Values from experiment

Researchers measured (ZrO2)0.83(Y2O3)0.17 (at 435.8 nm, cubic) and found that its refractive index is 2.1232.

When GaP (at 90990 nm) is measured, the refractive index is 3.3706.

When Na0.558Ca0.442Al1.442Si2.558O8 (at 589 nm, low plagioclase (andesine), middle principal value) is measured, the refractive index is 1.5547.

Researchers measured ZnAl2O4 (Fd-3m, at 589 nm, spinel, mineral gahnite) and found that its refractive index is 1.79.

Researchers measured CdTe (film, typical average for coatings) and found that its refractive index is 2.69.

Researchers measured ZnS (film, at 550 nm) and found that its refractive index is 2.3.

Researchers measured KHSO4 (at 589 nm, greatest principal value) and found that its refractive index is 1.494.

Researchers measured SiO2 (at 589.3 nm, in the basal plane, 300 K) and found that its refractive index is 1.544.

When NaAlSiO4 (P63, at 589 nm, nepheline, in the basal plane) is measured, the refractive index is 1.544.

Researchers measured Ca2Nb2O7 (at 632.8 nm, monoclinic, greatest principal value) and found that its refractive index is 2.17.

Researchers measured CdTe (at 1060 nm, 298 K) and found that its refractive index is 2.8.

Researchers measured (NH4)3HP2O7 (P21/c, at 589 nm, middle principal value) and found that its refractive index is 1.521.